Laboratory data

| composition | transition pressure [kbar], measured |
|---|---|
| CdS (P63mc, wurtzite, to rock-salt (B1), approximate) | 20 |
| MnSiO3 (pyroxmangite, to clinopyroxene structure, approximate equilibrium boundary, 1173 K) | 70 |
| KBr (Fm-3m, NaCl structure, to CsCl structure (Pm3m)) | 17.7 |
| MnF2 (distorted fluorite, tetragonal, to PbCl2 type; approximate, 298 K) | 100 |